Measured properties

composition	activation energy of diffusion (experimental) [eV]
Th (α, for C, 1273 to 1473 K)	1.6
SiO2 (amorphous, second of two entries, for Au)	2.1
Fe (Fm-3m, γ, self-diffusion, high-purity, for Fe)	2.8
Ti (Im-3m, β, below about 1200 C, for Mn)	1.5
Al2O3 (constant oxygen pressure, for O)	6.6
Si0.9Ge0.1 (unstrained, for Ge)	4.7
SiO2 (for B)	3.4
InAs (concentration dependence not accounted for, for Zn)	1.2
Ce0.904Y0.096O1.952 (Fm-3m, polycrystal, fluorite, for O)	0.83
GaAs (data scatter, for Cr)	3.4
Fe (fcc, for Fe)	2.9
Ta (for D)	0.16